Reported measurements

| compound | formation enthalpy [kJ/mol], measured |
|---|---|
| Al2.83Si3.17N5.17O2.83 | -2768.3 |
| NH4Cl (solid) | -315 |
| YPb2 | -111.7 |
| ZnP2 (298 K) | -101.7 |